Experimental results

Fe2O3 (673 K) was studied experimentally, and its Vickers hardness equals 1168 kgf/mm².
Zr0.92Ho0.08O1.96 (polycrystal, tetragonal, arc-melted, 50 g load, nominal composition) was studied experimentally, and its Vickers hardness equals 1500 kgf/mm².
Si3N4 was studied experimentally, and its Vickers hardness equals 2600 kgf/mm².
Mo0.9739Os0.0261 (186 K) was studied experimentally, and its Vickers hardness equals 303 kgf/mm².